Measured properties

[measured] Mg (hcp, self-diffusion, first of two listed values, for Mg): activation energy of diffusion = 1.4 eV
[measured] Si (interstitial carbon only, for C): activation energy of diffusion = 0.88 eV
[measured] Ag (fcc, substitutional He, vacancy mechanism, for He): activation energy of diffusion = 1.5 eV
[measured] Si (for Er): activation energy of diffusion = 2.9 eV
[measured] ZnS (for Mn, 773 to 1073 K): activation energy of diffusion = 2.5 eV
[measured] Nb (average of experimental values, interstitial solute, for O): activation energy of diffusion = 1.2 eV
[measured] PbSe (1e+18 carriers per cm³, for Cl): activation energy of diffusion = 0.45 eV
[measured] Ti (Im-3m, β, above about 1200 C, for Fe): activation energy of diffusion = 2.6 eV